Reported measurements

When SiO2 (α-quartz, mean up to 400 C) is measured, the volume thermal expansion coefficient is 40 10⁻⁶/K.